Experimental results

ZnAl2Se4 (B exciton (second valence band), E perpendicular to c, 10 K) was studied experimentally, and its exciton binding energy equals 79.6 meV. As measured, SiC (R3m, 15R) is found to have an exciton binding energy of 40 meV. CdSe (P63mc, wurtzite, exciton Rydberg) was studied experimentally, and its exciton binding energy equals 16 meV. As measured, GaSe (ε, direct exciton, effective Rydberg) is found to have an exciton binding energy of 20 meV. As measured, ZnSe (A exciton, 1.6 K) is found to have an exciton binding energy of 19.9 meV. GaN (P63mc, wurtzite) was studied experimentally, and its exciton binding energy equals 24 meV. As measured, CuGaS2 (I-42d, chalcopyrite, 5 K) is found to have an exciton binding energy of 29 meV. As measured, CuCl (F-43m, zincblende, exciton Rydberg) is found to have an exciton binding energy of 190 meV. As measured, ZnSe (bulk, approximate value) is found to have an exciton binding energy of 20 meV. GaN (P63mc, wurtzite, A exciton, low temperature) was studied experimentally, and its exciton binding energy equals 24.8 meV. As measured, ZnO (P63mc, wurtzite, A valence band exciton) is found to have an exciton binding energy of 60 meV. As measured, ZnO (P63mc, wurtzite) is found to have an exciton binding energy of 59.5 meV. As measured, CdS (B exciton) is found to have an exciton binding energy of 28 meV. CuCl (approximate value) was studied experimentally, and its exciton binding energy equals 190 meV. GaP (indirect exciton, X7 series, 4.2 K) was studied experimentally, and its exciton binding energy equals 21.5 meV. C (Fd-3m, diamond, free exciton) was studied experimentally, and its exciton binding energy equals 80 meV.